Values from experiment

- ZrSi2 (film, at 413.3 nm, polycrystalline film): extinction coefficient (lab-measured) 2.96
- Al (at 1000 nm, 298 K): extinction coefficient (lab-measured) 9.264
- SiO (amorphous, film, at 190.7 nm): extinction coefficient (lab-measured) 0.7348
- Si (amorphous, at 193 nm, 298 K): extinction coefficient (lab-measured) 2.1
- Al2O3 (at 79 nm): extinction coefficient (lab-measured) 0.95
- InP (at 248 nm): extinction coefficient (lab-measured) 3.495
- Pt (red light): extinction coefficient (lab-measured) 4.46
- Re (at 488 nm, in the basal plane): extinction coefficient (lab-measured) 2.78
- W (at 622 nm, bulk sample): extinction coefficient (lab-measured) 2.63
- Ag (at 633 nm): extinction coefficient (lab-measured) 3.99
- TiN0.2C0.8 (at 400 nm): extinction coefficient (lab-measured) 2.3
- CdSe (at 633 nm, along c): extinction coefficient (lab-measured) 0.29
- Co (at 633 nm): extinction coefficient (lab-measured) 4.1703
- Si (at 355 nm): extinction coefficient (lab-measured) 3.027
- Cu (film, at 500 nm, 800 A thick film): extinction coefficient (lab-measured) 2.64
- Ag (film, at 1000 nm, chemically deposited, 298 K): extinction coefficient (lab-measured) 6.96
- Ag (at 400 nm, 298 K): extinction coefficient (lab-measured) 2.1391
- Al (at 200 nm, 298 K): extinction coefficient (lab-measured) 2.2879
- W (at 632.8 nm): extinction coefficient (lab-measured) 2.63
- PbTe (at 633 nm): extinction coefficient (lab-measured) 4
- Al2O3 (at 92 nm): extinction coefficient (lab-measured) 1.04
- Fe (film, at 550 nm, indicative, varies with preparation): extinction coefficient (lab-measured) 3.352
- TiN0.8C0.2 (at 650 nm): extinction coefficient (lab-measured) 2.52
- Cr (at 589 nm, 300 K): extinction coefficient (lab-measured) 4.39
- As30Ge10S60 (amorphous, film, at 632.8 nm, before light exposure): extinction coefficient (lab-measured) 0.003
- SiO2 (amorphous, at 69.85 nm, glass): extinction coefficient (lab-measured) 0.731
- Pd (at 633 nm): extinction coefficient (lab-measured) 4.32
- Al (at 600 nm): extinction coefficient (lab-measured) 6.4
- Al2O3 (film, at 215 nm, 158.6 nm film, homogeneous-film fit): extinction coefficient (lab-measured) 0.003
- GaAs (at 500000 nm): extinction coefficient (lab-measured) 0.0013
- Cu (at 10000 nm): extinction coefficient (lab-measured) 60.3
- Si (at 193 nm, 298 K): extinction coefficient (lab-measured) 2.8